composition & method & unit cell \\
\hline
O2AsF6 (cubic) & experiment & a = 8 Å \\
FeAl6(PO4)4(OH)8(H2O)4 (aheylite) & experiment & a = 7.4 Å, b = 9.9 Å, c = 7.63 Å \\
Er(OH)3 (P63/m, hexagonal) & experiment & a = 6.23 Å, c = 3.52 Å \\
CaMgSi2O6 (clinopyroxene) & experiment & a = 9.72 Å, b = 8.89 Å, c = 5.26 Å \\
Co2Al9 (monoclinic) & experiment & a = 8.57 Å, b = 6.3 Å, c = 6.22 Å \\
XeF4 (monoclinic) & experiment & b = 5.92 Å \\
(UO2)(MoO4) & experiment & a = 7.2 Å, b = 5.48 Å, c = 13.58 Å \\
TbCoO3 (orthorhombic, Pbnm setting) & experiment & a = 5.2 Å, b = 5.4 Å, c = 7.42 Å \\
FeAl2O4 (Fd-3m, spinel, 298 K) & experiment & a = 8.1 Å \\
TlReO4 (orthorhombic) & experiment & a = 5.63 Å, b = 5.8 Å, c = 13.32 Å \\
Er2CoGe2 (Sc2CoSi2 type, monoclinic, gamma = 116.89 deg) & experiment & a = 10.36 Å, c = 4.14 Å \\
MnO2 (P42/mnm, rutile) & experiment & a = 4.4 Å, c = 2.88 Å \\
Ba7.96Ga15.9Sn30.05 (I-43m, type-VIII clathrate, n-type, Sn flux, 300 K) & experiment & a = 11.6 Å \\
LaB6 (Pm-3m, possible B vacancies) & experiment & a = 4.16 Å \\
Ag5Pb2O6 (P-31m) & experiment & a = 5.93 Å, c = 6.41 Å \\
BAs (F-43m, zincblende) & experiment & a = 4.78 Å \\